Values from experiment

compound & method & thermal conductivity [W/(m K)] \\
\hline
Mo (77 K) & experiment & 215 \\
C (Fd-3m, diamond, type I, 293 K) & experiment & 900 \\